Values from experiment

U (orthorhombic, adiabatic, 298 K) | lab-measured | elastic constant C13 21.8 GPa
BaSO4 (barite, 298 K) | lab-measured | elastic constant C13 31.7 GPa
Al5SiO9.5 (mullite, 298 K) | lab-measured | elastic constant C13 100.3 GPa
SrSO4 (celestine, 293 K) | lab-measured | elastic constant C13 60.5 GPa
Gd2(MoO4)3 (orthorhombic, point group mm2) | lab-measured | elastic constant C13 23.5 GPa
Co2SiO4 (olivine, 298 K) | lab-measured | elastic constant C13 105 GPa
KAlSi3O8 (microcline, 298 K) | lab-measured | elastic constant C13 27 GPa
Mn2SiO4 (400 K) | lab-measured | elastic constant C13 93.8 GPa
CdSe (hexagonal, 298 K) | lab-measured | elastic constant C13 38.9 GPa
Mg0.84Fe0.16SiO3 (orthorhombic) | lab-measured | elastic constant C13 57.3 GPa
UPt3 (hexagonal, from quasi-shear mode) | lab-measured | elastic constant C13 169.5 GPa
Ag3AsS3 (proustite) | lab-measured | elastic constant C13 30.4 GPa
CaWO4 (scheelite, 298 K) | lab-measured | elastic constant C13 41 GPa
Gd2(MoO4)3 | lab-measured | elastic constant C13 23.5 GPa
SiO2 (quartz) | lab-measured | elastic constant C13 12 GPa
Ag0.3Zn0.7 (hcp) | lab-measured | elastic constant C13 64 GPa